By experiment, one obtains for BiMnO3 (powder, distorted perovskite, monoclinic C2, 20 K) a unit cell of a = 9.532 Å, b = 5.605 Å, c = 9.849 Å. Measurements on Co2AlTa (Fm-3m, L2_1 (Heusler)) yield a unit cell of a = 5.927 Å. Measurements on NpC (Fm-3m, NaCl type) yield a unit cell of a = 5.005 Å. Measurements on AlO(OH) (diaspore) yield a unit cell of a = 4.43 Å, b = 9.36 Å. By experiment, one obtains for HfSi2 (orthorhombic) a unit cell of a = 3.677 Å, b = 14.589 Å, c = 3.647 Å. Measurements on GeI2 yield a unit cell of a = 4.249 Å, c = 6.833 Å. By experiment, one obtains for Th4(PO4)4P2O7 (powder, β, listed for above 950 C) a unit cell of a = 12.865 Å, b = 10.437 Å, c = 7.068 Å. Measurements on Be3Al2Si6O18 (P6/mcc, beryl) yield a unit cell of a = 9.217 Å, c = 9.192 Å.